Task: give the experimental result for SrLaFeO4 (I4/mmm, K2NiF4 type).
Answer: magnetic order antiferromagnetic

Q: What magnetic order has been measured for U0.7Y0.3Sb?
A: antiferromagnetic.